Measured properties

| formula | saturation moment per atom [μB], measured |
|---|---|
| Sc3In | 0.034 |
| Li0.5Fe2.5O4 (spinel) | 0.36 |
| ErRh4B4 | 0.94 |
| Co (hexagonal, low temperature) | 1.7 |
| Y3Co8Cu3B4 (mean moment per Co atom) | 0.018 |
| Zn0.97Co0.03O (film, PLD film grown at low oxygen pressure, field 1 T, 290 K) | 0.0026 |
| La0.968Mn0.968O3 (extrapolated to zero field, 5 K) | 0.62 |
| Tb3Fe27.2V1.8H5.2 (C2/m, powder, 298 K) | 0.87 |
| Pr0.5Ca0.5Mn0.9Cr0.1O3 (perovskite, from M(T) curve, 4.2 K) | 0.55 |
| URhGe (approximate, along c) | 0.13 |
| Ti0.93Co0.07O2 (film, printed per Co, grown on LaAlO3) | 0.0075 |
| Zn0.978Mn0.022O (film, dilute magnetic oxide film, printed per 3d dopant ion) | 0.0018 |
| Mn1.155Fe1.845O4.0789 (ceramic, extrapolated to 0 K from 77-293 K, 0 K) | 0.56 |
| Ce0.6Pr0.4Al2 (4.2 K) | 0.45 |
| Zn0.99Cu0.01O (film, p-type, 200 K) | 0.002 |
| GdMn2 (0 K) | 0.93 |